- C (P63/mmc, graphite, along c, 200 K): linear thermal expansion coefficient (experimental) 22.6 10⁻⁶/K
- Tm2O3 (approximate, one value for several rare-earth oxides, 298 to 933 K): linear thermal expansion coefficient (experimental) 8.1 10⁻⁶/K